Reported measurements

formula	unit cell (measured)
PbNb2O6 (tetragonal)	a = 12.46 Å, c = 3.907 Å
LiTaO3	a = 5.154 Å, c = 13.783 Å
ThC (Fm-3m, B1 (NaCl))	a = 5.342 Å
Ni5P2 (powder, LT, Ni5P2 type, 298 K)	a = 6.612 Å